Values from experiment

composition	melting point (experimental) [K]
H2 (hcp)	13.803
NiAl2O4 (cubic, approximate)	2300
SiC	3000
BaFCl (P4/nmm, PbFCl type)	1281
Se (trigonal)	494.2
TeBr2I2	596.1
In	429
S6(NH)2 (1,3-isomer)	403
Na (cubic)	370.98
PbCl2	774.15
Cu2SiS3 (high-temperature form)	1200
Cu10.4Ni1.6Sb4S13 (tetrahedrite)	880